Fe (α, for Fe) by measurement -> diffusion prefactor D0 2.01 cm²/s
KAl11O17 (β-alumina, M+ self-diffusion, ideal formula, actual has excess M+, for K, in the basal plane, 473 to 673 K) by measurement -> diffusion prefactor D0 7.8e-05 cm²/s
Ti0.926Co0.074 (polycrystal, for Ti, 1076 to 1484 K) by measurement -> diffusion prefactor D0 0.025 cm²/s
V0.8Nb0.2 (intrinsic diffusion coefficient, for Nb, 1677 to 2023 K) by measurement -> diffusion prefactor D0 0.011 cm²/s